formula & method & Young's modulus [GPa] \\
\hline
TiB2 (film, 2.0 um magnetron-sputtered coating on (TiAlSi)N sublayer) & experiment & 366 \\
SiO2 (amorphous, drawn fibre, 30 um diameter, +/-20%) & experiment & 71 \\